| compound | density [g/cm³], measured |
|---|---|
| KBr (initial density of shock-wave samples) | 2.747 |
| YSi (Cmcm, BCr type) | 4.54 |